compound, source, thermal conductivity [W/(m K)]
"AlN (P63mc, ceramic, wurtzite, high-conductivity sintered body)", measured, 272
"P (white phosphorus, 300 K)", measured, 0.235
"ThO2 (Fm-3m, fluorite, 373 K)", measured, 10.3
NbC, measured, 14.23
"ZrC (ceramic, 1073 K)", measured, 34.7
"NdP5O14 (monoclinic I, along b)", measured, 0.966
"C (polycrystal, diamond, 373 K)", measured, 1300
"MoSi2 (ceramic, dense, fine-grained, typical value, 773 K)", measured, 33
"Bi2Te3 (p-type and n-type thermoelectric material, approximate)", measured, 1.9
"CaCO3 (calcite, in the basal plane)", measured, 4.646
"HgTe (F-43m, polycrystal, zincblende, lattice part, 293 K)", measured, 2.1
"Pb (commercial purity, typical)", measured, 34.6
"Ti0.82PtSb (half-Heusler, lattice part, 1073 K)", measured, 1.55
"PbTe (Fm-3m, altaite, 250 K)", measured, 2.5
"Tc (high purity, 295 K)", measured, 50.2
"SiO2 (quartz, in the basal plane, 773 K)", measured, 2.69
"Ni (Fm-3m, fcc)", measured, 89
"Nb (Im-3m, bcc, 1800 K)", measured, 76.4
Pt0.44Rh0.56 (1000 K), measured, 69.2
"Be (polycrystal, vacuum hot-pressed, hot extruded, 700 K)", measured, 106
Bi2Te2.1Se0.9 (doped thermoelectric material), measured, 1.2
Yb (200 K), measured, 39
Sn, measured, 64.058
"Au (mean over 0-100 C, 273 to 373 K)", measured, 315.5